Q: What heat of fusion has been measured for KCl?
A: 26 kJ/mol.

Q: What heat of fusion has been measured for MnCl2 (trigonal)?
A: 38 kJ/mol.

Task: give the experimental result for Tl2O.
Answer: heat of fusion 30 kJ/mol

Q: What heat of fusion has been measured for Au (Fm-3m, fcc)?
A: 13 kJ/mol.

Task: give the experimental result for GeF2.
Answer: heat of fusion 9.6 kJ/mol

Q: What heat of fusion has been measured for GeBr4?
A: 12 kJ/mol.

Q: What heat of fusion has been measured for Cs2CrO4?
A: 36 kJ/mol.

Task: give the experimental result for MgSiO3 (enstatite, metastable congruent melting at 1834 K).
Answer: heat of fusion 77 kJ/mol

Task: give the experimental result for Mg.
Answer: heat of fusion 8.5 kJ/mol

Task: give the experimental result for NaOH(H2O)2.
Answer: heat of fusion 16 kJ/mol

Q: What heat of fusion has been measured for HCl (solid, at normal melting point)?
A: 2 kJ/mol.

Q: What heat of fusion has been measured for V2O5 (orthorhombic)?
A: 67 kJ/mol.